Values from experiment

GaAs (for Ag, 773 to 1373 K) | lab-measured | activation energy of diffusion 1.5 eV
Pd80Si20 (amorphous, for Li) | lab-measured | activation energy of diffusion 2.8 eV
Al (for Al) | lab-measured | activation energy of diffusion 1.3053 eV
In (for In, along a) | lab-measured | activation energy of diffusion 0.815 eV